Reported measurements

formula	magnetic order (experimental)
LaVO3 (distorted perovskite, ferromagnetic chains along z)	antiferromagnetic
Mn5Ge2 (powder, κ, low-temperature phase, 28.6 at% Ge)	ferrimagnetic
Sm0.5Ca0.5MnO3 (CE-type, charge/orbital ordered)	antiferromagnetic
MnCl2	antiferromagnetic
TbTiO3 (non-collinear)	ferrimagnetic
GaV0.15Ta4.85Se9	ferromagnetic
La12Fe57.5As41 (Pmmn)	ferromagnetic
Ni2MnGa0.68Al0.32 (Fm-3m, L2_1, quenched, L2_1 ordering not suppressed)	ferromagnetic
Tl0.8Fe1.6Se2 (245 type, ordered Fe vacancies (ThCr2Si2-type fundamental cell))	antiferromagnetic
MnF2 (can show weak ferromagnetism from canting)	antiferromagnetic
TmFeO3 (orthorhombic, canted)	antiferromagnetic
MnSe2 (pyrite structure, 4.2 K)	antiferromagnetic
MnCO3 (can show weak ferromagnetism from canting)	antiferromagnetic
CoF2 (P42/mnm, rutile, spins along c)	antiferromagnetic
Fe40Co40B20 (amorphous)	ferromagnetic
Na2IrO3 (C2/m, zigzag order)	antiferromagnetic
YFe6Ge6	antiferromagnetic
LiCrO2 (R-3m, ordered rock salt, 120° spin order, triangular lattice)	antiferromagnetic
Bi0.5Sr0.5Fe0.5Cr0.25Nb0.25O3 (spin-frustrated)	ferromagnetic
GdSi2 (distorted α-ThSi2 type)	antiferromagnetic
Au2MnIn (Fm-3m, L2_1)	antiferromagnetic
YCo3AlB	ferromagnetic
Dy (helimagnetic at higher temperature)	ferromagnetic
PrFe4Sb12 (Im-3, filled skutterudite)	antiferromagnetic
Pt2FeCu (P4/mmm, tulameenite)	ferromagnetic
GdCl3 (Y(OH)3 type)	ferromagnetic
Gd3Mn2GaGe2O12 (Ia-3d, ceramic, garnet)	ferrimagnetic
Fe83B16.5Si0.5 (amorphous)	ferromagnetic
La1.2Sr1.8Mn2O7	ferromagnetic
FeO(OH) (Pnma, α (goethite))	antiferromagnetic
Fe1.3Ti0.7O3 (R-3, polycrystal, ilmenite, 298 K)	ferrimagnetic
CuCr2O4 (spinel)	ferrimagnetic